- YFeO3 (relative to alpha iron at RT, for Fe, 293 K): isomer shift (experimental) 0.3 mm/s
- CaZrTi0.8Nb0.6Fe0.6O7 (polycrystal, zirconolite, relative to metallic iron at 298 K, five-coordinate Fe3+ site, for Fe, 298 K): isomer shift (experimental) 0.26 mm/s